According to lab measurements, Se (trigonal, along c) has an electronic permittivity of 12.8.
According to lab measurements, Hg0.91Mn0.09Te (295 K) has an electronic permittivity of 9.9.